Reported measurements

composition, source, density [g/cm³]
SbTeI (orthorhombic), measured, 5.96
BiCl3 (298 K), measured, 4.75